Measured properties

Experiments find that V2O5 (α) has a density of 3.4 g/cm³.
Experiments find that Zn (hcp, 692.5 K) has a density of 6.8 g/cm³.
Experiments find that CaTiSiO5 (sphene, 298 K) has a density of 3.5 g/cm³.
Experiments find that MnO2 (pyrolusite, 298 K) has a density of 5 g/cm³.
Experiments find that HgO (298 K) has a density of 11 g/cm³.
Experiment gives Au0.886Cu0.114 (298 K) a density of 18 g/cm³.
Experiment gives LiAlSi2O6 (alpha spodumene) a density of 3.1 g/cm³.
Experiments find that SrCdSnSe4 (orthorhombic, X-ray density) has a density of 5.2 g/cm³.
Experiment gives Fe2S3 (cubic) a density of 4.2 g/cm³.
Experiment gives Ca3Fe2(SiO4)3 (Ia-3d, andradite) a density of 3.8 g/cm³.
Experiment gives AgI (β, β form or βγ mixture at ordinary temperature) a density of 5.7 g/cm³.
Experiment gives CaCO3 (Pnma, aragonite, measured specific gravity) a density of 2.9 g/cm³.
Experiments find that Mg has a density of 1.8 g/cm³.
Experiment gives AlPO4 (berlinite, 298 K) a density of 2.6 g/cm³.
Experiments find that PbO2 (P42/mnm, plattnerite, rutile type) has a density of 9.6 g/cm³.
Experiment gives NiS2 a density of 4.5 g/cm³.
Experiments find that Ni (film, electrodeposited, chloride bath, as deposited) has a density of 8.9 g/cm³.
Experiment gives Nb (bc cubic, 293 K) a density of 8.6 g/cm³.
Experiment gives NbB (δ, orthorhombic, theoretical density from lattice) a density of 7.6 g/cm³.
Experiments find that MnS (alabandite, specific gravity of mineral) has a density of 4 g/cm³.
Experiment gives Be2FeY2Si2O10 (P21/c, gadolinite, calculated from X-ray cell) a density of 4.4 g/cm³.
Experiments find that TiO2 (β) has a density of 3.9 g/cm³.
Experiments find that CaAl2(CO3)2(OH)4(H2O)6 (para-alumohydrocalcite) has a density of 2 g/cm³.
Experiment gives Ga2(SeO4)3 (R-3, powder, rhombohedral, X-ray density) a density of 4.1 g/cm³.